Laboratory data

formula, source, density [g/cm³]
"CdGa2Te4 (I-4, defect chalcopyrite)", experimental, 5.77
Gd (hexagonal), experimental, 7.895
"Mn2O3 (α, bixbyite, 298 K)", experimental, 4.89
"NiSe2 (Pnnm, kullerudite, calculated from X-ray cell)", experimental, 6.72
Al2(PO4)(VO4)(H2O)8 (schoderite), experimental, 1.95
Pb0.851Tl0.149 (77 K), experimental, 11.595
"BaCd11 (I41/amd, BaCd11 type, directly measured)", experimental, 8.2
FePO4(H2O)2, experimental, 2.76
"Al2O3 (R-3c, corundum, approximate value)", experimental, 4
"RbI (Fm-3m, NaCl structure)", experimental, 3.564
"PdF2 (tetragonal, 298 K)", experimental, 5.76
La6NiGe2S14 (hexagonal), experimental, 4.626
Ho2O3 (cubic), experimental, 8.41
"K2Au2SnS4 (triclinic, X-ray density from lattice parameters)", experimental, 4.941
"Li0.521Hg0.479 (Pm-3m, CsCl type)", experimental, 9.28
Ca3N2 (γ), experimental, 2.63